Experimental results

As measured, La1.8Sr0.2CuO4 (transition midpoint; nominal O4) is found to have a superconducting temperature of 32 K.
RbGd2Fe4As4O2 (I4/mmm, 12442) was studied experimentally, and its superconducting temperature equals 35 K.
As measured, YBa2Cu3O7 (film, orthorhombic, resistive transition, zero resistance at 82 K, on Si3N4/MgO) is found to have a superconducting temperature of 87 K.
Hg0.9Pb0.1Ba2Ca2Cu3O8 (tetragonal) was studied experimentally, and its superconducting temperature equals 118 K.
LuOs3B2 (hP6 (CaCu5 type)) was studied experimentally, and its superconducting temperature equals 4.62 K.
As measured, Tl2Ba2Ca2Cu3O10 is found to have a superconducting temperature of 105 K.
As measured, La3Pd4Ge4 is found to have a superconducting temperature of 2.75 K.
As measured, Zr3Rh (amorphous) is found to have a superconducting temperature of 4.5 K.
Ba2YCu3O6.6 (approximate, composition near O6.6) was studied experimentally, and its superconducting temperature equals 60 K.
Bi2Sr2CaCu2O8 (2212) was studied experimentally, and its superconducting temperature equals 85 K.
NbN (Fm-3m, NaCl type, not strictly stoichiometric) was studied experimentally, and its superconducting temperature equals 17.3 K.
As measured, Tl2Ba2CuO6 (I4/mmm, polycrystal, onset, prepared at 850 C in air, minor impurity phases) is found to have a superconducting temperature of 55 K.
As measured, TlBa2Ca3Cu4O11 is found to have a superconducting temperature of 112 K.
As measured, Y5Ir4Ge10 (tP38) is found to have a superconducting temperature of 2.62 K.
As measured, Tl2Ba2CuO6 (nominal ideal oxygen content) is found to have a superconducting temperature of 90 K.
Bi (amorphous, film, vapour-quenched onto liquid-He-cooled substrate) was studied experimentally, and its superconducting temperature equals 6 K.
HgBa2CaCu2O6 (P4/mmm, Hg-1212, approximate) was studied experimentally, and its superconducting temperature equals 112 K.
AlSr2Ca1.5Y0.5Cu3O9 (tetragonal) was studied experimentally, and its superconducting temperature equals 78 K.
As measured, Nd1.85Ce0.15CuO4 (approximate, optimal doping) is found to have a superconducting temperature of 24 K.
As measured, Ti (film, thin film, maximum of a series) is found to have a superconducting temperature of 1.3 K.
As measured, Tl2Ba2Ca2Cu3O10 (2223, approximate, oxygen deficient) is found to have a superconducting temperature of 116 K.
RuSr2Gd1.4Ce0.6Cu2O10 (ceramic, Ru1222, zero resistance, annealed in air at 500 C, oxygen deficient) was studied experimentally, and its superconducting temperature equals 16 K.
As measured, NaC2 is found to have a superconducting temperature of 5 K.
Nb0.26Ti0.7Ta0.04 was studied experimentally, and its superconducting temperature equals 9.9 K.
As measured, YPd2B2C (I4/mmm) is found to have a superconducting temperature of 25 K.
Tl2Ba2CaCu2O8 (body-centered tetragonal) was studied experimentally, and its superconducting temperature equals 110 K.
Pb3Sr4Ca2Cu5O15 was studied experimentally, and its superconducting temperature equals 101 K.
As measured, Tl2Ba2CaCu2O8 (2212, approximate) is found to have a superconducting temperature of 108 K.
Ta3Au (Pm-3n, A15) was studied experimentally, and its superconducting temperature equals 0.55 K.
Ta3Be2 (tetragonal) was studied experimentally, and its superconducting temperature equals 1 K.
As measured, Li0.8Ti2.2O4 is found to have a superconducting temperature of 12.2 K.
As measured, Au0.10Zr0.90 (P63/mmc, A3) is found to have a superconducting temperature of 2.79 K.